Measured properties

Researchers measured AsS (pararealgar) and found that its monoclinic angle β is 97.29 °. When Pb3Bi2S6 (xilingolite, monoclinic, natural mineral) is measured, the monoclinic angle β is 92.15 °. Researchers measured Sn2P2S6 (monoclinic, first modification) and found that its monoclinic angle β is 91.17 °. Researchers measured Cs0.25MoO3 (x approximately 0.25) and found that its monoclinic angle β is 96.5 °. Researchers measured PuO2B8O11(OH)4 and found that its monoclinic angle β is 90.744 °. When CdK2P2O7 (monoclinic) is measured, the monoclinic angle β is 106.41 °. When ZrMo2O8 (powder, monoclinic) is measured, the monoclinic angle β is 122.15 °. Researchers measured PrCrO4 (powder) and found that its monoclinic angle β is 105.22 °.